Values from experiment

(Bi0.5Na0.5TiO3)0.94(BaTiO3)0.06 (at 1 kHz, 0.5 mol% Ta2O5 added) | measured | static permittivity 1861
CaAl2Si2O8 (ceramic, at microwave frequency) | measured | static permittivity 7.4
Ba2NaNb5O15 (mm2, eps33, unclamped, along c) | measured | static permittivity 51
Pb(Zn0.2933Nb0.5867Ti0.12)O3 (free (constant stress), along poling direction) | measured | static permittivity 612.4
Na6Mo11O36 (ceramic, γ, at 9.764 GHz, sintered at 510 °C) | measured | static permittivity 9.9
Li2MoO4 (ceramic, microwave frequency, sintered at 540 C) | measured | static permittivity 5.5
S (orthorhombic, static, along a) | measured | static permittivity 3.65
La(MgAl11)O19 (hexagonal) | measured | static permittivity 13.5
Pb(Zn0.3Nb0.6Ti0.1)O3 (perovskite, 33 component, constant stress, morphotropic phase boundary composition) | measured | static permittivity 2200
LiTaO3 (ferroelectric, 3m, clamped (constant strain), along c) | measured | static permittivity 43
CaZr0.2Ti0.8O3 (ceramic, at microwave frequency) | measured | static permittivity 153
MgTiO3 (ceramic, microwave frequency, sintered at 1350 C, slow cooled) | measured | static permittivity 16.5
BiB3O6 (C2, α, eps33 component, constant stress, 298 K) | measured | static permittivity 13.8
CdS (P63mc, wurtzite, in the basal plane, 298 K) | measured | static permittivity 9.3
BN (ceramic, hexagonal, at 1 MHz, 298 K) | measured | static permittivity 4.08
SiO2 (amorphous, film, PE-CVD from TEOS, contains OH) | measured | static permittivity 4.2
PbZr0.53Ti0.47O3 (film, perovskite, 0.67 um sol-gel film, 10 mol% excess PbO, annealed at 670 C, 298 K) | measured | static permittivity 1150
CdS | measured | static permittivity 8.3
Si3N4 (ceramic, at MHz frequency) | measured | static permittivity 7.5
Pr2O3 (approximate value, crystalline) | measured | static permittivity 30
ZrO2 (ceramic, 293 K) | measured | static permittivity 16
PbBr2 (radio-frequency, at wavelength 100 (unit not stated)) | measured | static permittivity 41.79
PbO (at 100 MHz, 298 K) | measured | static permittivity 25.9
Al2O3 (R-3c, ceramic, α (corundum), at 1 MHz, 99.9% alumina, grain size 1-6 um, 298 K) | measured | static permittivity 9.8
Ca4.75Ni0.25Ta2TiO12 (ceramic, at 4.5 GHz) | measured | static permittivity 35
InSb (300 K) | measured | static permittivity 18
SiO2 (quartz, constant stress, along c) | measured | static permittivity 4.68
RbI | measured | static permittivity 4.55
BaTiO3 (film, flash evaporated, 15% loss at 1 kHz) | measured | static permittivity 420
(PbMg0.3333Nb0.6667O3)0.67(PbTiO3)0.33 (eps33, constant stress, along poling axis) | measured | static permittivity 8200
Cd2Nb2O7 (ceramic, 243 K) | measured | static permittivity 2115
PbSe (Fm-3m, NaCl type, 300 K) | measured | static permittivity 206